When HfC (Fm-3m, rock salt) is measured, the resistivity is 45 μΩ cm.

When Ca (given as electrical conductivity) is measured, the resistivity is 3.5 μΩ cm.

When Cu (293 K) is measured, the resistivity is 1.7 μΩ cm.

Researchers measured TaBe12 (ceramic, 298 K) and found that its resistivity is 44 μΩ cm.

Researchers measured W (wire sample) and found that its resistivity is 5.4 μΩ cm.

Researchers measured Bi2Sr2CaCu2O8 (Tc 89 K, in the basal plane, 300 K) and found that its resistivity is 756 μΩ cm.

When Re (P63/mmc, hcp, 298 K) is measured, the resistivity is 21 μΩ cm.

When TaN (3113 K) is measured, the resistivity is 116 μΩ cm.

When TiAl3 (fused sample) is measured, the resistivity is 16 μΩ cm.

When Li (Im-3m, bcc, 295 K) is measured, the resistivity is 9.3 μΩ cm.

Researchers measured CeB6 (CaB6 type) and found that its resistivity is 29 μΩ cm.

Researchers measured RuO2 (film, epitaxial (h00) film on YSZ-buffered Si, optimized deposition, 298 K) and found that its resistivity is 37 μΩ cm.

When Co (residual resistivity subtracted, 80 K) is measured, the resistivity is 0.54 μΩ cm.

Researchers measured Al0.0232Cu0.9768 (400 K) and found that its resistivity is 5.4 μΩ cm.

Researchers measured Sn0.99706Bi0.00294 (polycrystal, 290 K) and found that its resistivity is 12 μΩ cm.

When Re (P63/mmc, A3, 273 K) is measured, the resistivity is 20 μΩ cm.

Researchers measured TaB2 (P6/mmm, C32) and found that its resistivity is 21 μΩ cm.

Researchers measured Ti (hcp) and found that its resistivity is 43 μΩ cm.

When Rb (83 K) is measured, the resistivity is 2.5 μΩ cm.

Researchers measured Gd (α, along a, 298 K) and found that its resistivity is 135 μΩ cm.

Researchers measured Cu (electrical conductivity, 273 K) and found that its resistivity is 1.6 μΩ cm.

Researchers measured Ni (273 K) and found that its resistivity is 6.2 μΩ cm.

Researchers measured Fe0.93Al0.07 and found that its resistivity is 47 μΩ cm.

Researchers measured Cd (electrical conductivity, 273 K) and found that its resistivity is 6.7 μΩ cm.

Researchers measured Pr (dhcp, 298 K) and found that its resistivity is 70 μΩ cm.

When Mn (α, well annealed, at least 99.99% pure, 293 K) is measured, the resistivity is 144 μΩ cm.

Researchers measured NbCoSb (F-43m, polycrystal, 6.1e+21 carriers per cm³, half-Heusler, hot pressed at 1100 C, 94% dense, 298 K) and found that its resistivity is 311 μΩ cm.

Researchers measured Sm (polycrystal, 273.2 K) and found that its resistivity is 91 μΩ cm.

When WC (WC type) is measured, the resistivity is 19 μΩ cm.

When TiB2 (P6/mmm, ceramic, >95% dense, 973 K) is measured, the resistivity is 46 μΩ cm.

Researchers measured Hf (polycrystal, arc-melted crystal bar, interpolated between measured temperatures, 293 K) and found that its resistivity is 36 μΩ cm.

Researchers measured Ti (293 K) and found that its resistivity is 44 μΩ cm.